Reported measurements

composition & method & band gap [eV] \\
\hline
In0.69Ga0.31As0.67P0.33 & experiment & 0.92 \\
Cu2ZnGeS4 (direct) & experiment & 2.0 \\
InSb (direct, 0 K) & experiment & 0.24 \\
InN (direct, 300 K) & experiment & 0.64 \\